According to lab measurements, Zr(BH4)4 has a heat of fusion of 4.3 kcal/mol.

According to lab measurements, N2O (solid, triple point) has a heat of fusion of 1.563 kcal/mol.

According to lab measurements, SO3 has a heat of fusion of 1.92 kcal/mol.

In the laboratory, Li2BeF4 shows a heat of fusion of 10.606 kcal/mol.

In the laboratory, MgO shows a heat of fusion of 18.51 kcal/mol.

According to lab measurements, CaO has a heat of fusion of 19 kcal/mol.

In the laboratory, EuPb3 (Pm-3m, AuCu3 type) shows a heat of fusion of 12.25 kcal/mol.

In the laboratory, K2Cr2O7 (II, monoclinic) shows a heat of fusion of 8.77 kcal/mol.